Values from experiment

Cu2O was studied experimentally, and its band gap equals 2.04 eV.
CdSe (bulk reference value) was studied experimentally, and its band gap equals 1.72 eV.